Measured properties

[measured] BaSnO3 (flux-grown, 298 K): electronic permittivity = 3.3
[measured] InSb (cubic): electronic permittivity = 15.7
[measured] LiF (Fm-3m, NaCl structure, square of refractive index): electronic permittivity = 1.92
[measured] HgTe: electronic permittivity = 14
[measured] Hg0.91Mn0.09Te (77 K): electronic permittivity = 13.8
[measured] GaP0.28As0.72 (n below 1e16 cm-3, 300 K): electronic permittivity = 10.2
[measured] Si (square of refractive index): electronic permittivity = 11.7
[measured] NaCl (halite, at optical frequencies): electronic permittivity = 2.39
[measured] ZnO (P63mc, wurtzite): electronic permittivity = 3.74
[measured] VO2 (semiconducting (low-temperature), c axis of the rutile cell, along c, 298 K): electronic permittivity = 10
[measured] TlCl (at 5 K or lower, 5 K): electronic permittivity = 5
[measured] In2Se3 (in the basal plane): electronic permittivity = 9.53